composition, source, diffusion prefactor D0 [cm²/s]
Ag (for Ag), experimental, 0.395
"Fe0.936Si0.064 (for Fe, 1013 to 1373 K)", experimental, 3.15
"Al (dilute, for Si)", experimental, 2
"SnZn2O4 (spinel, for Sn)", experimental, 230000